Laboratory data

[measured] Mo3P (tetragonal): density = 9.14 g/cm³
[measured] SrB6 (cubic): density = 3.43 g/cm³
[measured] CsI (Tl-doped): density = 4.53 g/cm³
[measured] Ba3ZnTa2O9 (perovskite, theoretical density from lattice constants): density = 7.944 g/cm³
[measured] Na0.825Ca0.172K0.003Al1.172Si2.828O8 (oligoclase, natural): density = 2.646 g/cm³
[measured] Si (film, polycrystalline, LPCVD): density = 2.3 g/cm³
[measured] BaFe12O19 (powder, M-type hexaferrite): density = 5.27 g/cm³
[measured] Ni3S4 (polydymite): density = 4.77 g/cm³
[measured] Cu3HoS3 (P-3, trigonal): density = 6 g/cm³
[measured] CoCO3 (R-3c, calcite type): density = 4.1 g/cm³
[measured] Mg3Al4N6 (hexagonal): density = 3.1 g/cm³
[measured] CoU2F10(H2O)8 (P21/c, monoclinic): density = 4.16 g/cm³
[measured] AcOCl (tetragonal): density = 7.23 g/cm³
[measured] SiO2 (amorphous, film, thermally grown, dry oxidation): density = 2.27 g/cm³
[measured] K2Au2Sn2S6 (tetragonal, X-ray density): density = 4.914 g/cm³
[measured] VSb(SeO3)4 (Pa-3): density = 4.365 g/cm³
[measured] NaPF6(H2O) (292 K): density = 2.369 g/cm³
[measured] K2ZrF6 (C2/c, monoclinic): density = 3.58 g/cm³
[measured] P6N6Cl12 (cyclic hexamer, triclinic): density = 1.96 g/cm³
[measured] AgCuSe (orthorhombic, phase coexisting with Cu2Se in Ag0.4Cu1.6Se crystal, 473 K): density = 7.851 g/cm³
[measured] Sr (at STP): density = 2.6 g/cm³
[measured] Ca3Al2(SiO4)3 (Ia-3d, garnet, given as specific gravity): density = 3.594 g/cm³
[measured] LaSr3Co1.5Fe1.5O9.582 (I4/mmm, powder, Ruddlesden-Popper n=3, from lattice constants, pO2 = 0.1 atm, 967 K): density = 5.568 g/cm³
[measured] ZrC (Fm-3m, B1, calculated X-ray density): density = 6.56 g/cm³
[measured] KAl3Si3O10(OH)2 (muscovite, specific gravity, rounded): density = 2.7 g/cm³
[measured] GaN (P63mc, wurtzite, 300 K): density = 6.1 g/cm³
[measured] Mg1.25Mn0.75ZnSiO4(OH)2 (Cmce, gerstmannite): density = 3.68 g/cm³
[measured] LaMn0.95Zn0.05O3 (R-3c, polycrystal, trigonal R-3c): density = 6.804 g/cm³
[measured] EuS: density = 5.75 g/cm³
[measured] Bi (polycrystal, cast specimen): density = 9.84 g/cm³
[measured] PaO: density = 13.43 g/cm³
[measured] NiSO4(H2O)6 (monoclinic): density = 2.07 g/cm³